Values from experiment

composition & method & formation enthalpy [kcal/mol] \\
\hline
ZrO2 (monoclinic, 298 K) & experiment & -263.1 \\
AgNO3 (rhombic) & experiment & -29.8 \\
MnCO3 (precipitated solid, 291 K) & experiment & -207.5 \\
CdO (cubic, 298 K) & experiment & -60.86 \\
UOCl3 (298 K) & experiment & -284.2 \\
InAsO4 (298 K) & experiment & -233.8 \\
Ni(IO3)2 (298 K) & experiment & -116.9 \\
NiAl (298 K) & experiment & -28.3 \\
GeO2 (298 K) & experiment & -128.6 \\
Na3HP2O7 & experiment & -711 \\
Cu4Cl2(OH)6 (atacamite) & experiment & -396.2 \\
Mg3Si4O10(OH)2 (298 K) & experiment & -1415 \\
NaIO3(H2O) (298 K) & experiment & -186.3 \\
FeS (298 K) & experiment & -22.4 \\
Ag2C2 & experiment & 83.6 \\
ICl (α, 298 K) & experiment & -8.4 \\